Measured properties

- NaNO2 (294 K): elastic constant C11 (experimental) 30.1 GPa
- Bi2ZnB2O7 (orthorhombic, 298 K): elastic constant C11 (experimental) 170 GPa
- ZnS (hexagonal, 293 K): elastic constant C11 (experimental) 131.2 GPa
- UO2 (cubic, 298 K): elastic constant C11 (experimental) 396 GPa
- H2O (hexagonal ice, 268 K): elastic constant C11 (experimental) 13.8 GPa
- PbZrO3 (cubic perovskite, paraelectric phase, softened close to the antiferroelectric transition temperature): elastic constant C11 (experimental) 180.3 GPa
- NH4H2AsO4: elastic constant C11 (experimental) 67.5 GPa
- GaSb (cubic, 298 K): elastic constant C11 (experimental) 88.5 GPa
- Dy (P63/mmc, α, hcp, adiabatic, 298 K): elastic constant C11 (experimental) 74.66 GPa
- Te: elastic constant C11 (experimental) 33 GPa
- NbC (Fm-3m, rock salt): elastic constant C11 (experimental) 620 GPa
- LiTaO3 (298 K): elastic constant C11 (experimental) 229.6 GPa
- KF (298 K): elastic constant C11 (experimental) 64.85 GPa
- W (adiabatic, 0 K): elastic constant C11 (experimental) 532.6 GPa
- H2O (P63/mmc, ice Ih, adiabatic, 257 K): elastic constant C11 (experimental) 13.93 GPa
- FeO (wüstite): elastic constant C11 (experimental) 217 GPa
- C (diamond, 298 K): elastic constant C11 (experimental) 1040 GPa
- NaCl (Fm-3m, rocksalt, adiabatic, 140 K): elastic constant C11 (experimental) 55.6 GPa
- Fe0.95O (298 K): elastic constant C11 (experimental) 217 GPa
- Al (Fm-3m, fcc): elastic constant C11 (experimental) 108 GPa
- Na (adiabatic, 299 K): elastic constant C11 (experimental) 7.38 GPa
- Ni (298 K): elastic constant C11 (experimental) 250.8 GPa
- Zr (P63/mmc, hcp, 298 K): elastic constant C11 (experimental) 143.68 GPa
- Si (cubic, 298 K): elastic constant C11 (experimental) 165.8 GPa